Measured properties

## PbO2 (4f7/2, for Pb)
Lab-measured results
core-level binding energy: 137.5 eV

## Ir (4f7/2, for Ir)
Lab-measured results
core-level binding energy: 60.9 eV